Laboratory data

In the laboratory, Mn (film, initial value, falls with coverage, for O2, 298 K) shows a heat of adsorption of 152 kcal/mol.
In the laboratory, W (initial heat, zero coverage, per adsorbed atom, for Cs) shows a heat of adsorption of 64 kcal/mol.
According to lab measurements, Pd ((111) face, fcc, for CO) has a heat of adsorption of 34 kcal/mol.
According to lab measurements, Nb (film, for CO, 273 K) has a heat of adsorption of 125 kcal/mol.
According to lab measurements, W (for O2) has a heat of adsorption of 193 kcal/mol.